formula & method & longitudinal speed of sound [km/s] \\
\hline
Cu (plate (bulk) velocity) & experiment & 4.6 \\
ScAlO3 (perovskite, isotropic aggregate) & experiment & 10 \\
Er0.8Pr0.2Ba2Cu3O6.9 (ceramic, 123, corrected for porosity, 10 MHz, 80 K) & experiment & 4.7 \\
SiC (P63mc, 6H, at 70 MHz, along c, 300 K) & experiment & 13 \\
CaTiO3 (perovskite, isotropic aggregate value) & experiment & 8.8 \\
BeAl2O4 (olivine, Hill average from single-crystal constants, 298 K) & experiment & 11 \\
CdTe (along [111], 293 K) & experiment & 3.4 \\
CaO (Fm-3m, rock salt, Hill average of single-crystal constants, 298 K) & experiment & 8.2 \\
SiO2 (α-quartz, adiabatic, Hill average from single-crystal elastic constants, 293 K) & experiment & 6 \\
In (solid, probably near melting point) & experiment & 2.6 \\
SrO (Hill average of single-crystal elastic constants, 300 K) & experiment & 5.7 \\
MnGeO3 (R-3, polycrystal, ilmenite structure) & experiment & 7 \\
Pd (cubic, 0 K) & experiment & 4.6 \\
BaMnF4 (orthorhombic, along b, 298 K) & experiment & 3.5 \\